LaPt is a metal (Eg = 0 eV).

LaPt₂Si₂ is a metal, with no band gap.